Measured properties

[measured] GaAs (film, HL1 hole trap, apparent activation energy, T^2 corrected, for Cr): defect level above the valence band = 940 meV
[measured] ZnSe (film, shallow P-related acceptor, unstrained material, for P): defect level above the valence band = 88.4 meV
[measured] Hg0.61Cd0.39Te (film, acceptor, As on Te site, ion-implanted and annealed, approximate, for As): defect level above the valence band = 31.5 meV
[measured] Ga0.47In0.53As (acceptor, for Si): defect level above the valence band = 25 meV
[measured] TiO2 (acceptor, N 2p states, for N): defect level above the valence band = 700 meV
[measured] In0.10Ga0.90N (film, acceptor, thermal activation energy, for Mg): defect level above the valence band = 98 meV
[measured] GaAs (acceptor, for C): defect level above the valence band = 28 meV
[measured] SiC (F-43m, 3C, acceptor, for Al, 4 K): defect level above the valence band = 254 meV
[measured] GaP (deep acceptor, Cu3+ (d8), for Cu): defect level above the valence band = 540 meV
[measured] CuInSe2 (acceptor, from donor-acceptor pair line, for Cu vacancy): defect level above the valence band = 45 meV
[measured] GaAs (acceptor, As site, low concentration, for Ge): defect level above the valence band = 40.4 meV
[measured] In0.53Ga0.47As (acceptor, for Cd): defect level above the valence band = 19 meV
[measured] CdTe (polycrystal, acceptor, for As): defect level above the valence band = 90 meV
[measured] ZnO (film, acceptor, thermal activation energy, compensation ratio about 0.8, for N): defect level above the valence band = 100 meV
[measured] ZnO (wurtzite, acceptor, bulk ZnO, for N): defect level above the valence band = 209 meV
[measured] SiC (F-43m, 3C, acceptor, for Al): defect level above the valence band = 254 meV
[measured] ZnSe (film, acceptor, N acceptor concentration 6.98e17 cm-3, for N): defect level above the valence band = 97 meV
[measured] GaN (film, acceptor, A2 deep distorted configuration, less accurate, for Mg): defect level above the valence band = 240 meV
[measured] Ge (substitutional acceptor, for Al): defect level above the valence band = 11.15 meV
[measured] Ge (neutral double acceptor, for Hg, 6 to 20 K): defect level above the valence band = 91.65 meV
[measured] InSb (acceptor, second level (doubly ionized), for Ag): defect level above the valence band = 50 meV
[measured] ZnO (film, acceptor, for N): defect level above the valence band = 100 meV
[measured] InN (film, acceptor, lightly doped, for Mg, 16 K): defect level above the valence band = 61 meV
[measured] ZnO (As-related acceptor, deeper of two, for As): defect level above the valence band = 164 meV